When BiFeO3 (film, epitaxial PLD film on (001) SrTiO3, strained, approximate value, 300 K) is measured, the spontaneous polarisation is 60 μC/cm².
When Ba0.72Sr0.28Nb2O6 (300 K) is measured, the spontaneous polarisation is 30.5 μC/cm².
Researchers measured BiFeO3 (R3c, pseudocubic direction, approximate, along [111], 298 K) and found that its spontaneous polarisation is 100 μC/cm².
Researchers measured CoCr2O4 (cubic, magnetically induced, below ferroelectric transition) and found that its spontaneous polarisation is 0.0002 μC/cm².
Researchers measured (NH4)2KVO2F4 (298 K) and found that its spontaneous polarisation is 0.6 μC/cm².